{"formula": "K2MoOCl5 (terminal oxo, for Mo-O)", "source": "lab-measured", "bond length [Å]": 1.67}
{"formula": "SbCl5(POCl3) (donor-acceptor bond in molecular adduct, for Sb-O)", "source": "lab-measured", "bond length [Å]": 2.17}
{"formula": "Co2SiO4 (modified spinel (β), average over polyhedra, for Co-O, 298 K)", "source": "lab-measured", "bond length [Å]": 2.114}
{"formula": "MgFe(SO4)2(OH)(H2O)7 (botryogen, mean over Fe(2)O6 octahedron, for Fe-O)", "source": "lab-measured", "bond length [Å]": 1.998}
{"formula": "SrCu2O2 (I41/amd, for Sr-O)", "source": "lab-measured", "bond length [Å]": 2.46}
{"formula": "Tl (β, bcc, for Tl-Tl, 535 K)", "source": "lab-measured", "bond length [Å]": 3.362}
{"formula": "Al2Si4O10(OH)2 (P-1, pyrophyllite, mean of four, Si2 site, for Si-O)", "source": "lab-measured", "bond length [Å]": 1.618}
{"formula": "YBa2Cu3O6.96 (Pmmm, powder, orthorhombic, Cu2-O2 in-plane bond, for Cu-O, 296 K)", "source": "lab-measured", "bond length [Å]": 1.931}
{"formula": "NH4I (Pm-3m, CsCl type, ammonium ion centre to halide, for N-I)", "source": "lab-measured", "bond length [Å]": 3.784}
{"formula": "BaZrF6 (β, A-site (shared-edge) F of ZrF8 dodecahedron, for Zr-F)", "source": "lab-measured", "bond length [Å]": 2.242}
{"formula": "VOSO4 (P4/n, powder, α, shortest V-O(1) along chain, for V-O)", "source": "lab-measured", "bond length [Å]": 1.63}
{"formula": "Nd2O3 (La2O3 type, mean M-O distance, seven-coordinate metal, for Nd-O)", "source": "lab-measured", "bond length [Å]": 2.5}
{"formula": "CsCl (Pm-3m, CsCl structure, for Cs-Cl, 298 K)", "source": "lab-measured", "bond length [Å]": 3.568}
{"formula": "W2CoB2 (W2CoB2 type (oI10), for Co-B)", "source": "lab-measured", "bond length [Å]": 2.1}
{"formula": "Eu2O3 (for Eu-O)", "source": "lab-measured", "bond length [Å]": 2.33}
{"formula": "K2FeO4 (average Fe-O distance, for Fe-O)", "source": "lab-measured", "bond length [Å]": 1.64}
{"formula": "CaSiO3 (amorphous, glass; peak of oxygen distribution, not mean, for Ca-O)", "source": "lab-measured", "bond length [Å]": 2.38}
{"formula": "PrN (Fm-3m, NaCl type, for Pr-N)", "source": "lab-measured", "bond length [Å]": 2.58}
{"formula": "Ba2NiTeO6 (rhombohedral, shorter set of three bonds in trigonally distorted NiO6, for Ni-O)", "source": "lab-measured", "bond length [Å]": 2.01}
{"formula": "SrF2 (Fm-3m, CaF2 structure, for Sr-F)", "source": "lab-measured", "bond length [Å]": 2.5}
{"formula": "NdPt4Ge12 (Im-3, filled skutterudite, shorter edge of Ge4 ring, for Ge-Ge)", "source": "lab-measured", "bond length [Å]": 2.5112}
{"formula": "PbCu(SO4)(OH)2 (linarite, shortest, to OH oxygen, for Pb-O)", "source": "lab-measured", "bond length [Å]": 2.38}
{"formula": "CsIn(HPO3)2 (mean over the coordination polyhedron, for Cs-O)", "source": "lab-measured", "bond length [Å]": 3.411}
{"formula": "K0.5Bi0.5TiO3 (ceramic, for Ti-O)", "source": "lab-measured", "bond length [Å]": 1.973}